Measured properties

Q: What Schottky barrier for holes has been measured for C (Fd-3m, (100) face, diamond, synthetic B-doped, chemically cleaned surface, with Au)?
A: 1.7 eV.

Task: give the experimental result for Si ((111) face, type A epitaxial NiSi2, with NiSi2).
Answer: Schottky barrier for holes 0.47 eV

Q: What Schottky barrier for holes has been measured for Si (p-type, with Pt, 300 K)?
A: 0.25 eV.

Task: give the experimental result for GaN (p-type, chemically cleaned, air-exposed, with Pt).
Answer: Schottky barrier for holes 1.4 eV

Task: give the experimental result for InAs ((110) face, p-type, atomically clean or etched surface, with Al, 80 K).
Answer: Schottky barrier for holes 0.38 eV

Q: What Schottky barrier for holes has been measured for MoTe2 (thin flake, using measured gap of 0.82 eV, with Pd)?
A: 0.4 eV.

Q: What Schottky barrier for holes has been measured for InAs ((110) face, p-type, atomically clean or etched surface, with Cu, 80 K)?
A: 0.38 eV.

Task: give the experimental result for C (Fd-3m, (001) face, diamond, hydrogen-terminated surface, with Ta).
Answer: Schottky barrier for holes 0.8 eV